compound, source, saturation magnetisation [T]
"YFeO3 (orthorhombic distorted perovskite, weak ferromagnetism of canted antiferromagnet, along c)", measured, 0.0105
"Eu0.65Y2.35Ga1.2Fe3.8O12 (Ia-3d, film, garnet)", measured, 0.016
"Tm3Fe5O12 (Ia-3d, garnet, 293 K)", measured, 0.111
"BaFe12O19 (film, M-type hexaferrite, PLD film on (0001) sapphire)", measured, 0.42
"Co (extrapolated to 0 K, 0 K)", measured, 1.818
"BaZnNi0.5Fe16.5O27 (P63/mmc, polycrystal, W, crystal-oriented sample, 293 K)", measured, 0.44
Co, measured, 1.68
Y3Fe3.95Sc0.25Ga0.8O12 (film), measured, 0.062
"Ni (Fm-3m, fcc (A1))", measured, 0.614
"Mn1.11Al0.89 (τ, tetragonal)", measured, 0.62
"TmFeO3 (orthoferrite, weak net moment)", measured, 0.014
"GdFe2 (amorphous, 300 K)", measured, 0.467
"CrAs (F-43m, film, zincblende, epitaxial on GaAs(001), field in plane, 300 K)", measured, 0.704
Ni (99% purity), measured, 0.6
"BaNi2Fe16O27 (W-type hexaferrite, 300 K)", measured, 0.421
UGe2, measured, 0.24
"Ba3Co2Fe24O41 (P63/mmc, Z-type hexaferrite)", measured, 0.339
Fe0.879Si0.121, measured, 1.81
"Fe0.717Al0.283 (16 wt% Al, quenched from 600 C)", measured, 0.8
Ni3Fe (after superlattice ordering), measured, 1.13
Ni, measured, 0.63
Mg0.5Mn0.51Zn0.42Fe1.57O4 (88 K), measured, 0.596
Y3Fe5O12, measured, 0.25
"Fe0.662Co0.338 (35 wt% Co, maximum of Fe-Co series)", measured, 2.45
"Ni0.4Zn0.4Fe2.2O4 (Fd-3m, ceramic, spinel, at 10 kOe, 4.73% porosity)", measured, 0.5501
"Y3Ga0.8Fe4.2O12 (garnet, 293 K)", measured, 0.06
"Co0.23Fe0.77 (approximate composition, typical value)", measured, 2.4
"MgFe2O4 (Fd-3m, spinel, partly inverse, about 10% Mg tetrahedral, 300 K)", measured, 0.15
"BaMnFe6O11 (Y-type hexaferrite, 298 K)", measured, 0.21
"Fe0.6Ni0.4 (P4/mmm, film, L1_0, partially ordered, alternate monolayer deposition)", measured, 1.847
"Fe0.50Ni0.50 (Fm-3m, γ (fcc), composition approximate)", measured, 1.5
"BaNi2Al0.8Fe14.8O27 (P63/mmc, ceramic, W-type hexagonal ferrite)", measured, 0.244